- Y2Ti2O7 (Fd-3m, pyrochlore, directly measured density): density (experimental) 5.03 g/cm³
- Ca5(PO4)3F (apatite, natural mineral, slightly impure): density (experimental) 3.22 g/cm³
- Os2Be17: density (experimental) 5.27 g/cm³
- K2Si2O5 (amorphous): density (experimental) 2.468 g/cm³
- Rb (listed as specific gravity, 293 K): density (experimental) 1.53 g/cm³
- SnO2 (α, tetragonal, 293 K): density (experimental) 7.01 g/cm³
- Bi2S3 (bismuthinite, from specific gravity): density (experimental) 6.78 g/cm³
- Ge (Fd-3m, diamond, 293 K): density (experimental) 5.323 g/cm³